Experimental results

## Fe0.6Ni0.4 (self-diffusion (tracer) coefficient in homogeneous alloy, for Fe, 1473 K)
Experimental results
diffusion coefficient: 1.7e-10 cm²/s

## Ni81P19 (amorphous, apparent, charging current 5 mA/cm2, for H, 298 K)
Experimental results
diffusion coefficient: 8.6e-11 cm²/s

## Zn0.181Cd0.044Ag0.775 (fcc, main ternary interdiffusion coefficient, Ag solvent-fixed frame, for Zn, 873 K)
Experimental results
diffusion coefficient: 3.3e-10 cm²/s

## Co0.98Ga0.0133O (polycrystal, tracer diffusion, 90-95% dense, for Ga, 1783 K)
Experimental results
diffusion coefficient: 1.73e-07 cm²/s